Experimental results

According to lab measurements, AlN (film, magnetron-sputtered coating on stainless steel) has an indentation hardness of 14.3 GPa.